Values from experiment

Task: give the experimental result for WC (ceramic, typical technical grade).
Answer: thermal conductivity 84 W/(m K)

Task: give the experimental result for CrN.
Answer: thermal conductivity 8.8 W/(m K)

Q: What thermal conductivity has been measured for Pt (Fm-3m, fcc, 273 K)?
A: 69 W/(m K).

Task: give the experimental result for Ni (298 K).
Answer: thermal conductivity 90 W/(m K)

Q: What thermal conductivity has been measured for Si3N4 (manufacturer's data)?
A: 70 W/(m K).

Q: What thermal conductivity has been measured for Al2O3 (ceramic, commercial 99% alumina ceramic, 298 K)?
A: 29 W/(m K).

Task: give the experimental result for BeO (ceramic, 99.5% pure, 293 K).
Answer: thermal conductivity 242 W/(m K)

Q: What thermal conductivity has been measured for Ti3Si0.5Ge0.5C2 (312 MAX phase, 298 K)?
A: 39 W/(m K).

Q: What thermal conductivity has been measured for NaAlSi2O6 (jadeite, 298 K)?
A: 5.6 W/(m K).

Task: give the experimental result for Ir (373 K).
Answer: thermal conductivity 143 W/(m K)

Task: give the experimental result for Ir (77 K).
Answer: thermal conductivity 230 W/(m K)

Task: give the experimental result for K2Cr2O7 (in the basal plane, 273 K).
Answer: thermal conductivity 2 W/(m K)

Q: What thermal conductivity has been measured for V (1500 K)?
A: 45 W/(m K).

Task: give the experimental result for Au (77 K).
Answer: thermal conductivity 354 W/(m K)

Q: What thermal conductivity has been measured for Al2O3 (R-3c, sapphire, along c, 422 K)?
A: 24 W/(m K).

Task: give the experimental result for PbO (ceramic, bulk density 7.98 g/cm3, not fully dense, 422 K).
Answer: thermal conductivity 1.7 W/(m K)

Q: What thermal conductivity has been measured for Kr (solid, 77 K)?
A: 0.36 W/(m K).

Task: give the experimental result for ZrBe13 (1755 K).
Answer: thermal conductivity 36 W/(m K)

Task: give the experimental result for TiC (ceramic, typical technical grade).
Answer: thermal conductivity 36 W/(m K)

Task: give the experimental result for Sb40Te60 (bulk).
Answer: thermal conductivity 1.7 W/(m K)

Q: What thermal conductivity has been measured for LiCaAlF6 (along c)?
A: 5.1 W/(m K).

Q: What thermal conductivity has been measured for TiC (typical value, 373.2 K)?
A: 32 W/(m K).

Q: What thermal conductivity has been measured for UO2 (unirradiated, corrected to theoretical density, 523 K)?
A: 5.1 W/(m K).

Q: What thermal conductivity has been measured for C (amorphous, 573 K)?
A: 2.2 W/(m K).

Q: What thermal conductivity has been measured for CsBr (228 K)?
A: 1.2 W/(m K).

Q: What thermal conductivity has been measured for MoSi2 (ceramic, 1373 K)?
A: 17 W/(m K).

Q: What thermal conductivity has been measured for Ag (electronic part, phonon-limited, high-temperature value above Debye temperature)?
A: 420 W/(m K).

Task: give the experimental result for SiC (polycrystal, pure, dense; approximate, 300 K).
Answer: thermal conductivity 300 W/(m K)

Q: What thermal conductivity has been measured for Al (99% Al, 373 K)?
A: 206 W/(m K).

Q: What thermal conductivity has been measured for BP?
A: 540 W/(m K).

Q: What thermal conductivity has been measured for BN (ceramic, hot-pressed, perpendicular to pressing direction, 298 K)?
A: 33 W/(m K).

Q: What thermal conductivity has been measured for Al2O3 (ceramic, 99.5% pure substrate, density 3.85 g/cm3, 773 K)?
A: 12 W/(m K).